{"formula": "KNbF6 (tetragonal)", "source": "experimental", "unit cell": "a = 5.18 Å, c = 10.05 Å"}